Experimental results

formula	density (measured) [g/cm³]
Sb (298 K)	6.64
Na2Fe(SO4)2(OH)(H2O)3 (sideronatrite, measured specific gravity)	2.28
SiO2 (quartz, initial density of non-porous shock samples)	2.651
Sb2O3 (powder, pigment, given as specific gravity)	5.75
Mg2(PO4)(OH) (holtedahlite, measured specific gravity, natural sample)	2.94
Ca2SiO4 (β)	3.3
Ge33As12Se55 (amorphous)	4.43
LaCl3 (Ce-doped)	3.9
PdSi (Pnma, MnP type)	7.693
Ca (Fm-3m, fcc)	1.56
KI (160 K)	3.153
Cu (initial density of shock-compression sample)	8.9
Fe0.747Ni0.253 (initial density of shock samples)	7.974
Na2Ga2GeS6 (orthorhombic, from X-ray cell)	2.944
Cu2(AsO4)(OH) (olivenite)	4.378
CsAlSi2O6 (Ia-3d, pollucite, from X-ray cell)	3.237
Co(NH4)2(SO4)2(H2O)6 (Tutton salt)	1.902
Ca2B4O4(OH)7Cl(H2O)7 (C2/c, hydrochlorborite, measured specific gravity)	1.825
Al2O3 (R-3c, corundum, 99.2% pure, fused hollow spheres)	3.94
Mg (polycrystal, annealed)	1.74
K2CO3(H2O)2 (monoclinic)	2.043
Tl2GeS3 (triclinic, directly measured density)	5.66
SiO2 (amorphous, 298 K)	2.195
K2CO3(H2O)1.5 (monoclinic)	2.115